Fe (Fm-3m, γ (fcc), for Cu) was studied experimentally, and its activation energy of diffusion equals 255 kJ/mol. As measured, Fe0.92Si0.08 (α, chemical diffusion, for Si, 1073 to 1673 K) is found to have an activation energy of diffusion of 249 kJ/mol.